According to lab measurements, Pb6Bi2Se9 (orthorhombic, degenerate n-type) has a band gap of 0.58 eV.
In the laboratory, SiC (4H, indirect) shows a band gap of 3.25 eV.
According to lab measurements, SiO2 (amorphous, vitreous silica, approximate value) has a band gap of 9.0 eV.
According to lab measurements, FeSi2 (β, indirect, optical measurements, 298 K) has a band gap of 0.78 eV.
According to lab measurements, Ga0.89In0.11P (indirect, absorption, 300 K) has a band gap of 2.23 eV.
According to lab measurements, BiNbO4 has a band gap of 3.5 eV.
According to lab measurements, InSb (zinc-blende, 298 K) has a band gap of 0.16 eV.
According to lab measurements, K4Nb6O17 (layered compound) has a band gap of 3.5 eV.
In the laboratory, MgO (300 K) shows a band gap of 7.4 eV.
According to lab measurements, CdSnP2 (direct, photoluminescence, 77 K) has a band gap of 1.23 eV.
According to lab measurements, MnO2 (P42/mnm, β) has a band gap of 0.26 eV.
According to lab measurements, CsPbPSe4 (orthorhombic) has a band gap of 2.08 eV.
According to lab measurements, SiC (F-43m, zincblende, indirect, 300 K) has a band gap of 2.42 eV.
According to lab measurements, ZnGeP2 (I-42d, chalcopyrite, 300 K) has a band gap of 1.99 eV.
In the laboratory, Hg0.67Cd0.33Te (direct, from turning point where absorption edge ends, optical absorption, 300 K) shows a band gap of 0.35 eV.
In the laboratory, CdS (greenockite) shows a band gap of 2.6 eV.